Experimental results

[measured] Nd2O2SO4: density = 6.11 g/cm³
[measured] Ca3Al2Si3O12 (grossular, specific gravity of natural mineral): density = 3.6 g/cm³
[measured] NaDyP2Se6 (P-1, X-ray density): density = 4.93 g/cm³
[measured] K3NaFeCl6 (rinneite, trigonal): density = 2.35 g/cm³
[measured] Ho (listed as specific gravity): density = 8.781 g/cm³
[measured] CoCl2 (298 K): density = 3.37 g/cm³
[measured] NaSmGeO4 (Pna21, X-ray density): density = 5.13 g/cm³
[measured] Ca3(VO4)2 (R3c, II, trigonal): density = 3.172 g/cm³
[measured] NaMg3Al6B3Si6O27(OH)4 (dravite, rhombohedral, 298 K): density = 3.027 g/cm³
[measured] Na2Cu4Cr4O17(H2O)3 (triclinic): density = 3.57 g/cm³
[measured] Ni(NO3)2(H2O)6 (triclinic, 298 K): density = 2.05 g/cm³
[measured] (NH4)2Fe3(SO4)4(OH)3(H2O)3 (clairite): density = 2.31 g/cm³
[measured] Ca3V10O28(H2O)16 (pascoite): density = 2.46 g/cm³
[measured] Pt0.909Rh0.091: density = 20.8 g/cm³
[measured] Fe3(PO4)2(OH)2(H2O)6 (ferrostrunzite, calculated from X-ray cell): density = 2.57 g/cm³
[measured] LiH: density = 0.772 g/cm³
[measured] K2SO4 (arcanite): density = 2.661 g/cm³
[measured] Nd2(SO4)3(H2O)5 (C2/c, monoclinic C2/c, directly measured): density = 3.309 g/cm³
[measured] LiCl (initial density of shock specimen): density = 2.05 g/cm³
[measured] Ni3Al: density = 7.3 g/cm³
[measured] CsI (Tl-doped): density = 4.5 g/cm³
[measured] PbO: density = 9.3 g/cm³
[measured] Fe40Ni40B20 (amorphous): density = 7.5 g/cm³
[measured] Pt (polycrystal, tube): density = 21.44 g/cm³
[measured] Ag3Pb10Sb8As11S40 (barikaite, calculated from X-ray cell): density = 5.34 g/cm³
[measured] Pb(Sc0.5Nb0.5)O3 (perovskite-type): density = 7.924 g/cm³
[measured] Ca3Fe2Si3O12 (Ia-3d, garnet, 298 K): density = 3.86 g/cm³
[measured] Ca3(PO4)2 (whitlockite, 298 K): density = 3.14 g/cm³
[measured] K2ZrSi3O9 (P63/m, wadeite, calculated from X-ray cell): density = 3.16 g/cm³
[measured] GdAl (cubic): density = 5.937 g/cm³
[measured] Tb2O3 (cubic): density = 7.9 g/cm³
[measured] Na2Ti2O3(Si2O6) (Pbcn, lorenzenite, calculated from X-ray cell): density = 3.44 g/cm³